Laboratory data

Cu (typical value for piping material, 273 to 373 K) by measurement -> linear thermal expansion coefficient 16.8 10⁻⁶/K
AgGaSe2 (I-42d, powder, chalcopyrite, average over axes, 751 K) by measurement -> linear thermal expansion coefficient 8.61 10⁻⁶/K
La0.90Sr0.10Ga0.76Mg0.19Co0.05O3 (ceramic, perovskite, oxygen-deficient, O3-delta, 300 to 1473 K) by measurement -> linear thermal expansion coefficient 12.7 10⁻⁶/K
AlN (P63mc, wurtzite, along a) by measurement -> linear thermal expansion coefficient 2.8 10⁻⁶/K